Experimental results

Experiment gives ZrN (298 K) a formation enthalpy of -365.5 kJ/mol. Experiments find that CuBr (F-43m, zincblende, 298 K) has a formation enthalpy of -105 kJ/mol. Experiment gives P4O10 (298 K) a formation enthalpy of -2984 kJ/mol. Experiment gives LaCl3 (298 K) a formation enthalpy of -1105 kJ/mol. Experiment gives AgF (Fm-3m, NaCl type, 298 K) a formation enthalpy of -204.4 kJ/mol. Experiment gives CoBr2 (298 K) a formation enthalpy of -216 kJ/mol. Experiments find that V6O13 (298 K) has a formation enthalpy of -4440.5 kJ/mol. Experiment gives PdTe (298.15 K) a formation enthalpy of -51.93 kJ/mol. Experiment gives LiHSO4 a formation enthalpy of -1143 kJ/mol. Experiment gives Ta2C (298 K) a formation enthalpy of -202.92 kJ/mol. Experiment gives CrN (298 K) a formation enthalpy of -123.1 kJ/mol. Experiment gives C (Fd-3m, diamond, relative to graphite, 298 K) a formation enthalpy of 2.1 kJ/mol. Experiments find that Ag3Hg4 has a formation enthalpy of -1.3 kJ/mol. Experiments find that NiO (bunsenite, 298 K) has a formation enthalpy of -240.6 kJ/mol. Experiment gives MnBr2 (298 K) a formation enthalpy of -384.9 kJ/mol. Experiment gives Mg7Si8O22(OH)2 (cummingtonite, 298 K) a formation enthalpy of -12076 kJ/mol. Experiments find that ZnO has a formation enthalpy of -349.5 kJ/mol. Experiments find that Al2SiO5 (Pnnm, andalusite, assessed for consistency with phase equilibria, 298 K) has a formation enthalpy of -2590 kJ/mol. Experiments find that Al2SiO5 (P-1, kyanite, optimised to fit calorimetry and reversal experiments, 298 K) has a formation enthalpy of -2593 kJ/mol. Experiments find that CoCl2 (298 K) has a formation enthalpy of -325.5 kJ/mol. Experiment gives V2O5 (Pmmn, 298 K) a formation enthalpy of -1560 kJ/mol. Experiments find that LiAlH4 (298 K) has a formation enthalpy of -117.2 kJ/mol. Experiments find that FeCO3 (R-3c, siderite, 298 K) has a formation enthalpy of -747.4 kJ/mol. Experiments find that YbC2 (298 K) has a formation enthalpy of -75.3 kJ/mol.